Experimental results

As measured, Mg2SiO4 (Pnma, olivine, mean over M1 and M2 octahedra, for Mg-O, 297 K) is found to have a bond length of 2.114 Å.

As measured, C (amorphous, for C-C) is found to have a bond length of 1.52 Å.

As measured, LiZnSb (P63mc, GaGeLi type, for Zn-Sb) is found to have a bond length of 2.69 Å.

As measured, I (intramolecular distance in solid I2, for I-I) is found to have a bond length of 2.715 Å.

As measured, CaFe3(OH)Si2O8 (mean Si-O distance in the silicate tetrahedra, for Si-O) is found to have a bond length of 1.636 Å.

BaAl2Se4 (P4/nnc, for Al-Se) was studied experimentally, and its bond length equals 2.38 Å.

Rh (Fm-3m, fcc, for Rh-Rh) was studied experimentally, and its bond length equals 2.68 Å.

As measured, As (for As-As) is found to have a bond length of 2.495 Å.

As measured, Mn2SiO4 (Pnma, olivine type, T-O(2) bond of tetrahedron, for Si-O) is found to have a bond length of 1.658 Å.

As measured, W0.6N (P63, film, δ_H^IV, for W-N) is found to have a bond length of 2.16 Å.

As measured, Pb(NCS)2 (C2/c, for C-N) is found to have a bond length of 1.172 Å.

As measured, NiAs2 (r, pararammelsbergite type, for As-As, 298 K) is found to have a bond length of 2.449 Å.

Br2 (solid, intramolecular bond in solid, for Br-Br, 170 K) was studied experimentally, and its bond length equals 2.289 Å.

As2Te3 (3-coordinate As site, for As-Te) was studied experimentally, and its bond length equals 2.74 Å.

As measured, RbAuCl4 (C2/c, for Au-Cl) is found to have a bond length of 2.28 Å.

As measured, Fe2O3 (γ, for Fe-O) is found to have a bond length of 2.01 Å.